Measured properties

AgPbBiSeTe2 (cubic) | measured | band gap 0.32 eV
Sr2MnGe2OS6 (tetragonal) | measured | band gap 3.51 eV
PbSe (thermal band gap, 300 K) | measured | band gap 0.26 eV
CuGaSe2 (I-42d, chalcopyrite, 300 K) | measured | band gap 1.68 eV
AgI (β, 300 K) | measured | band gap 3.0 eV
TlGaSe2 (indirect) | measured | band gap 1.93 eV
GaAs (minimum gap, Varshni fit extrapolated to 0 K, 0 K) | measured | band gap 1.52 eV
SiC (hexagonal (listed as wurtzite)) | measured | band gap 2.99 eV
K3GeS3(OH)(H2O) (triclinic) | measured | band gap 3.7 eV
GaP (thermal band gap, 300 K) | measured | band gap 2.25 eV
AlP (adamantine, 300 K) | measured | band gap 2.41 eV
Ru2Si3 (LT, thermal gap, approximate) | measured | band gap 0.7 eV
Cu2ZnSn(S0.03Se0.97)4 (film, Cu-poor Zn-rich film, Cu/(Zn+Sn)=0.8) | measured | band gap 1.04 eV
TiO2 (P42/mnm, rutile) | measured | band gap 3.03 eV
ZnTe (298 K) | measured | band gap 2.23 eV
FeSb3 (Im-3, film, skutterudite, approximate, from transport; annealed multilayer film, electrical transport) | measured | band gap 0.02 eV
CrSi2 (p-type) | measured | band gap 0.27 eV
GeBi2Te4 (hexagonal) | measured | band gap 0.23 eV
SiC (cubic, indirect, low temperature) | measured | band gap 2.4 eV
(AlB12)3(B4C)2 | measured | band gap 2.3 eV
Ag2Se (β) | measured | band gap 0.07 eV
TmSe0.32Te0.68 (approximate, 4f-5d gap) | measured | band gap 0.2 eV
AgGaS2 (I-42d, direct) | measured | band gap 2.73 eV
MoTe2 (2H, bulk) | measured | band gap 0.93 eV